Values from experiment

composition & method & density [g/cm³] \\
\hline
Tl2Ge2S5 (monoclinic, X-ray density) & experiment & 5.03 \\
MgFe(SO4)2(OH)(H2O)7 (P21/c, botryogen) & experiment & 2.113 \\
Zn3(PO4)2(H2O)4 & experiment & 3.03 \\
Se (printed as specific gravity) & experiment & 4.8 \\
MgCO3(H2O)5 (lansfordite) & experiment & 1.69 \\
KGd(SO4)2(H2O) (298 K) & experiment & 3.53 \\
SiO2 (Fd-3m, α-cristobalite (high-temperature form)) & experiment & 2.22 \\
FeTiO3 (R-3, ilmenite, initial bulk density of shock-wave sample) & experiment & 4.787 \\